{"formula": "Fe2O3 (α (haematite), weakly ferromagnetic on other side of Morin transition at 258.5 K)", "source": "experimental", "magnetic order": "antiferromagnetic"}
{"formula": "BaMn2As2 (I4/mmm, ThCr2Si2 type, collinear G-type)", "source": "experimental", "magnetic order": "antiferromagnetic"}
{"formula": "ErNiGe2 (Cmcm, CeNiSi2 type)", "source": "experimental", "magnetic order": "antiferromagnetic"}
{"formula": "Fe2Ti (P63/mmc, MgZn2 type (C14), pure state, ferromagnetic when contaminated with oxygen)", "source": "experimental", "magnetic order": "antiferromagnetic"}
{"formula": "Gd (hcp)", "source": "experimental", "magnetic order": "ferromagnetic"}
{"formula": "LaMnO3 (stoichiometric, with weak parasitic ferromagnetism)", "source": "experimental", "magnetic order": "antiferromagnetic"}
{"formula": "Ho2Mn2O7 (cubic pyrochlore)", "source": "experimental", "magnetic order": "ferromagnetic"}
{"formula": "SrCrO3 (P4/mmm, tetragonal perovskite, C-type; minority tetragonal phase)", "source": "experimental", "magnetic order": "antiferromagnetic"}
{"formula": "Nd0.53Sr0.47MnO3 (metallic state, 20 to 170 K)", "source": "experimental", "magnetic order": "ferromagnetic"}
{"formula": "BaCoFe17O27 (W-type hexaferrite)", "source": "experimental", "magnetic order": "ferrimagnetic"}
{"formula": "Nd3Co8Ni5B2", "source": "experimental", "magnetic order": "ferromagnetic"}
{"formula": "MnO2 (Fd-3m, λ (spinel type))", "source": "experimental", "magnetic order": "antiferromagnetic"}